Reported measurements

Experiments find that CuCl (298 K) has a formation enthalpy of -33 kcal/mol.
Experiment gives CaAl4O7 (298 K) a formation enthalpy of -950.7 kcal/mol.
Experiment gives ZrBr3 (298 K) a formation enthalpy of -152 kcal/mol.
Experiment gives VCl2 (298 K) a formation enthalpy of -110 kcal/mol.
Experiments find that TiB2.022 (recalculated with revised B2O3 formation enthalpy, 298 K) has a formation enthalpy of -77.1 kcal/mol.
Experiment gives Tl2O (298 K) a formation enthalpy of -42.5 kcal/mol.
Experiment gives MgH2 (P42/mnm, rutile, 298 K) a formation enthalpy of -17.2 kcal/mol.
Experiments find that Co (β, fcc, relative to α hexagonal Co, 298 K) has a formation enthalpy of 0.11 kcal/mol.
Experiments find that SiO2 has a formation enthalpy of -217 kcal/mol.
Experiments find that SrS (298 K) has a formation enthalpy of -108 kcal/mol.
Experiment gives NiSi (298 K) a formation enthalpy of -20.5 kcal/mol.
Experiments find that GaS (298 K) has a formation enthalpy of -50 kcal/mol.